The band gap is 0 eV for V3Ge2 and 2.21 eV for Cu2MnGeS4.